Laboratory data

## Al3Mg2 (at 546 nm)
Experimental results
reflectance: 84 %

## PdBi (at 580 nm, sobolevskite, R2, higher reflectance of anisotropic grain)
Experimental results
reflectance: 61 %

## Pd3Pb2 (P63/mmc, at 660 nm, plumbopalladinite, NiAs type, Rp, lesser principal reflectance, natural mineral)
Experimental results
reflectance: 62 %

## Cu9S8 (at 580 nm, yarrowite, R2, higher-reflectance polarisation)
Experimental results
reflectance: 23 %

## Be (at 650 nm, polished surface, 293 K)
Experimental results
reflectance: 48 %

## Cu (at 1000 nm, native copper, mean, unpolarised)
Experimental results
reflectance: 98 %

## Co3S4 (at 546 nm, linnaeite)
Experimental results
reflectance: 50 %

## Os (polycrystal, at 1240 nm)
Experimental results
reflectance: 71 %